Q: What grain-boundary energy has been measured for Fe (γ)?
A: 0.76 J/m².

Task: give the experimental result for Fe0.9973P0.0027 (polycrystal, γ, average high-angle boundary, free energy, 1623 K).
Answer: grain-boundary energy 0.62 J/m²

Task: give the experimental result for Cr (polycrystal, average high-angle boundaries, 1673 K).
Answer: grain-boundary energy 0.92 J/m²

Task: give the experimental result for Mo.
Answer: grain-boundary energy 0.765 J/m²

Task: give the experimental result for Ag (polycrystal, average high-angle boundaries, 1223 K).
Answer: grain-boundary energy 0.375 J/m²

Q: What grain-boundary energy has been measured for Cu (polycrystal, general high-angle boundary, 1198 K)?
A: 0.625 J/m².

Task: give the experimental result for Au (twin boundary, approximate).
Answer: grain-boundary energy 0.01 J/m²

Task: give the experimental result for Ni (polycrystal, high-angle, 1643 K).
Answer: grain-boundary energy 0.93 J/m²

Q: What grain-boundary energy has been measured for Au (fcc, twin boundary)?
A: 0.015 J/m².

Task: give the experimental result for Ag (Fm-3m, fcc, coherent twin boundary).
Answer: grain-boundary energy 0.008 J/m²

Task: give the experimental result for Au (general grain boundary, not twin).
Answer: grain-boundary energy 0.364 J/m²

Q: What grain-boundary energy has been measured for Pb (polycrystal, nonspecial (random) boundaries, 573 K)?
A: 0.13 J/m².

Q: What grain-boundary energy has been measured for Al2O3 (high-angle boundary, derived from measured surface energy and dihedral angle, 1473 K)?
A: 0.728 J/m².

Task: give the experimental result for Cu0.8Au0.2 (high-angle boundary, 1123 K).
Answer: grain-boundary energy 0.43 J/m²

Q: What grain-boundary energy has been measured for Cu (random high-angle boundary, 1198 K)?
A: 0.625 J/m².

Q: What grain-boundary energy has been measured for Al (coherent twin boundary)?
A: 0.075 J/m².

Q: What grain-boundary energy has been measured for Al (polycrystal, average boundary, total energy not free energy)?
A: 0.625 J/m².

Task: give the experimental result for Au (general grain boundary, generally at elevated temperature).
Answer: grain-boundary energy 0.364 J/m²

Task: give the experimental result for Ag (coherent twin boundary, 1173 K).
Answer: grain-boundary energy 0.008 J/m²

Q: What grain-boundary energy has been measured for Fe (grain boundary, generally at elevated temperature)?
A: 0.78 J/m².

Q: What grain-boundary energy has been measured for Fe (Im-3m, polycrystal, δ, general high-angle boundary, 1723 K)?
A: 0.468 J/m².

Task: give the experimental result for Al (typical value, 723 K).
Answer: grain-boundary energy 0.324 J/m²

Q: What grain-boundary energy has been measured for Cu (polycrystal, large-angle boundaries, free energy)?
A: 0.6 J/m².

Task: give the experimental result for Ni (general grain boundary, 1333 K).
Answer: grain-boundary energy 0.866 J/m²